Values from experiment

By experiment, one obtains for Mg2CO3(OH)2(H2O)3 (C2, at 589 nm, artinite, middle principal value) a refractive index of 1.534.
Measurements on CdS (at 3390 nm, hexagonal, in the basal plane) yield a refractive index of 2.276.
Measurements on Na2CO3 (powder) yield a refractive index of 1.5.
Measurements on Hg2OCl (at 671 nm, middle principal value) yield a refractive index of 2.64.